Measured properties

[measured] Cu0.840Ni0.160 (400 K): resistivity = 20.7 μΩ cm
[measured] Zn (100 K): resistivity = 1.61 μΩ cm